Q: What bond length has been measured for Rb2Cu(SO4)2(H2O)6 (Tutton salt, Cu-O(8), long axial bond, for Cu-O, 298 K)?
A: 2.307 Å.

Q: What bond length has been measured for RbAg4I5 (for Rb-I)?
A: 3.62 Å.

Q: What bond length has been measured for YMnO3 (hexagonal, apical Mn-O1, for Mn-O, 298 K)?
A: 1.869 Å.

Q: What bond length has been measured for AlMoB (AlMoB type, oC12, for Al-Al)?
A: 2.7 Å.

Q: What bond length has been measured for SrWO4 (I41/a, scheelite, mean distance in tetrahedron, for W-O)?
A: 1.779 Å.

Task: give the experimental result for LiSbF6 (for Sb-F).
Answer: bond length 1.88 Å

Q: What bond length has been measured for SnTe (Fm-3m, NaCl type, for Sn-Te)?
A: 3.15 Å.

Task: give the experimental result for CsIO3 (Pm-3m, perovskite, for Cs-O).
Answer: bond length 3.3 Å

Task: give the experimental result for Ar (P63/mmc, hcp, metastable phase, for Ar-Ar).
Answer: bond length 3.748 Å

Q: What bond length has been measured for PbS (NaCl type, for Pb-S)?
A: 2.96 Å.

Task: give the experimental result for Fe3Al2(SiO4)3 (Ia-3d, almandine garnet, mean of SiO4 tetrahedron, for Si-O).
Answer: bond length 1.628 Å

Q: What bond length has been measured for Tb3Fe5O12 (Ia-3d, garnet, octahedral Fe site, for Fe-O, 673 K)?
A: 2.025 Å.

Task: give the experimental result for AsCl5 (equatorial bond, one of two lengths, for As-Cl).
Answer: bond length 2.106 Å

Task: give the experimental result for KMnCl3(H2O)2 (longer of two listed Mn-Cl bonds, for Mn-Cl).
Answer: bond length 2.594 Å

Q: What bond length has been measured for TaS3 (P21/m, monoclinic, Ta III-S(8), triangular base, for Ta-S)?
A: 2.481 Å.

Q: What bond length has been measured for Ca2GeO4 (Pnma, γ (olivine type), mean of Ca(2) octahedron, for Ca-O, 973 K)?
A: 2.418 Å.